formula & method & monoclinic angle β [°] \\
\hline
Ca(IO3)2 (lautarite) & experiment & 106 \\
YbCl3 (monoclinic, rounded value given for the whole DyCl3-LuCl3 series) & experiment & 111 \\
K0.20MoO2 (polycrystal, monoclinic MoO2 type, nominal K content, oxygen-deficient (delta unspecified)) & experiment & 121 \\
K2Cr2O7 (β) & experiment & 92 \\
Y(NH2BH3)3 (monoclinic) & experiment & 92 \\
CsLuP2O7 & experiment & 104 \\
U2FeS5 (monoclinic) & experiment & 96 \\
KAl2(PO4)2(OH)(H2O)2 (tinsleyite, monoclinic) & experiment & 103 \\